formula & method & formation enthalpy [kJ/mol] \\
\hline
UO3 (hexagonal, 298 K) & experiment & -1230 \\
TiO (cubic, 298 K) & experiment & -519 \\
VN (cubic, 298 K) & experiment & -217 \\
FeI2 (298.15 K) & experiment & -105 \\